composition, source, Young's modulus [GPa]
"Al2O3 (ceramic, cold pressed, 99.9% grade)", measured, 390
"SiO2 (α-quartz, 296 K)", measured, 95.4
"Pu (cast metal, 298 K)", measured, 96.5
"SiC (ceramic, α, sintered)", measured, 407
Nb, measured, 105
"MgO (from single-crystal elastic compliances, along [111], 298 K)", measured, 350
"Si3N4 (ceramic, from polysilazane precursor, extremely dense)", measured, 310
Mo (773 K), measured, 282.5